Reported measurements

CoS2 (Pa-3, at 496 nm, pyrite type) | experimental | reflectance 34 %
Ni (at 3000 nm) | experimental | reflectance 87 %
Pb5Sb4S11 (at 420 nm, boulangerite, maximum) | experimental | reflectance 42 %
Hg2Cl2 (at 83000 nm, residual-ray band) | experimental | reflectance 35 %